In the laboratory, Bi shows a work function of 4.14 eV. According to lab measurements, Ni ((111) face) has a work function of 5.22 eV. According to lab measurements, ZnO ((000-1) face, polished and annealed) has a work function of 4.35 eV. In the laboratory, BaB6 (Richardson work function) shows a work function of 3.45 eV. In the laboratory, Al (approximate, surface state affects value) shows a work function of 4.2 eV. According to lab measurements, Y (P63/mmc, hcp) has a work function of 3.3 eV. In the laboratory, Ca shows a work function of 2.9 eV. In the laboratory, Ba (mean of literature values) shows a work function of 2.29 eV. In the laboratory, Al shows a work function of 4.25 eV. According to lab measurements, Si ((111) face, 2x1 reconstructed surface) has a work function of 4.85 eV. In the laboratory, Rh (fcc) shows a work function of 4.9 eV. According to lab measurements, Co (film, polycrystalline film) has a work function of 5 eV.